## PbTiO3 (r33, clamped)
Measured results
Pockels coefficient: 5.9 pm/V

## CsH2AsO4 (r63, low frequency, unclamped)
Measured results
Pockels coefficient: 18.2 pm/V

## PbTiO3 (at 633 nm, r13, clamped (high frequency))
Measured results
Pockels coefficient: 13.8 pm/V

## K3Li2Nb5O15 (r33, unclamped)
Measured results
Pockels coefficient: 79 pm/V

## LiNbO3 (at 633 nm, r22, high frequency (radio frequency or higher))
Measured results
Pockels coefficient: 3.4 pm/V

## ZnS (P63mc, at 633 nm, wurtzite, r33, clamped)
Measured results
Pockels coefficient: 1.8 pm/V

## Sr0.6Ba0.4Nb2O6 (at 633 nm, r33, unclamped, absolute value)
Measured results
Pockels coefficient: 237 pm/V

## PbTiO3 (at 633 nm, r33, clamped)
Measured results
Pockels coefficient: 5.9 pm/V

## HgS (at 3390 nm, trigonal (32), r41, unclamped)
Measured results
Pockels coefficient: 2.7 pm/V

## NH4H2PO4 (at 546 nm, component printed as r3, 153 K)
Measured results
Pockels coefficient: 15.7 pm/V

## LiNbO3 (at 633 nm, trigonal, r51)
Measured results
Pockels coefficient: 28 pm/V

## LiNbO3 (trigonal, r13)
Measured results
Pockels coefficient: 8.6 pm/V

## InP (at 1000 nm, r41, wavelength approximate)
Measured results
Pockels coefficient: -1.4 pm/V

## KH2PO4 (at 546.1 nm, r63, clamped, 298 K)
Measured results
Pockels coefficient: -8.5 pm/V

## KH2PO4 (at 550 nm, r63, low frequency)
Measured results
Pockels coefficient: 10.3 pm/V

## LiNbO3 (R3c, r33, unclamped, congruent composition)
Measured results
Pockels coefficient: 32.6 pm/V

## NH4H2PO4 (at 633 nm, r63, unclamped)
Measured results
Pockels coefficient: 8.7 pm/V

## Ba0.25Sr0.75Nb2O6 (at 632.8 nm, effective (ne/no)^3 r33 - r13, DC field)
Measured results
Pockels coefficient: 1380 pm/V

## LiNbO3 (at 633 nm, r13, unclamped)
Measured results
Pockels coefficient: 9.7 pm/V

## Ba2NaNb5O15 (at 633 nm, orthorhombic, tungsten bronze type, r13)
Measured results
Pockels coefficient: 15 pm/V

## SiO2 (at 500 nm, quartz, r11, low frequency (unclamped))
Measured results
Pockels coefficient: -0.47 pm/V

## ZnO (P63mc, at 633 nm, zincite, r33, clamped)
Measured results
Pockels coefficient: 2.6 pm/V

## GaAs (F-43m, at 3390 nm, zincblende, r41, unclamped)
Measured results
Pockels coefficient: -1.24 pm/V

## Sr0.61Ba0.39Nb2O6 (r51)
Measured results
Pockels coefficient: 42 pm/V